[experimental] AlSb (F-43m, zincblende, density-of-states, p-type, 400 to 700 K): hole mass = 1.2 m_e
[experimental] Ge (isotropic band approximation, heavy holes): hole mass = 0.3 m_e
[experimental] HgTe (density-of-states): hole mass = 0.5 m_e
[experimental] GaAs (p-type, 5.4e16 to 7.7e19 holes per cm3): hole mass = 0.35 m_e
[experimental] Si: hole mass = 0.4 m_e
[experimental] Sb2Te2.9Se0.1 (8.2e+19 carriers per cm³, density-of-states, second non-equivalent valence band extremum (md2), p-type, 100 K): hole mass = 1.4 m_e
[experimental] InSb (band curvature, light holes, 298 K): hole mass = 0.015 m_e
[experimental] Ge (Fd-3m, diamond, split-off, averaged over directions): hole mass = 0.08 m_e
[experimental] PbS (from low-temperature measurements, longitudinal): hole mass = 0.105 m_e
[experimental] HgTe (along [100], 4.2 K): hole mass = 0.32 m_e
[experimental] Ge (Fd-3m, diamond, heavy holes, 298 K): hole mass = 0.28 m_e
[experimental] Si (Fd-3m, diamond, conductivity, 300 K): hole mass = 0.386 m_e